Task: give the experimental result for MnHg.
Answer: formation enthalpy -1 kcal/mol

Q: What formation enthalpy has been measured for MnS (amorphous, pink, precipitated, 298 K)?
A: -51.1 kcal/mol.

Task: give the experimental result for P2S3 (relative to white phosphorus).
Answer: formation enthalpy -19.2 kcal/mol

Task: give the experimental result for Cs2SO4 (II).
Answer: formation enthalpy -339.38 kcal/mol

Q: What formation enthalpy has been measured for Cr23C6 (298 K)?
A: -87.2 kcal/mol.

Task: give the experimental result for SrS (298 K).
Answer: formation enthalpy -110 kcal/mol

Task: give the experimental result for MnSiO3 (298 K).
Answer: formation enthalpy -307.87 kcal/mol

Q: What formation enthalpy has been measured for SiC (α-hexagonal, 298 K)?
A: -17.23 kcal/mol.